Experimental results

Experiments find that AlSb (zincblende, 300 K) has a Knoop hardness of 413 kgf/mm².